Reported measurements

According to lab measurements, FeSiO3 (pyroxene, almost stoichiometric natural grains in lunar rock) has a Néel temperature of 41 K.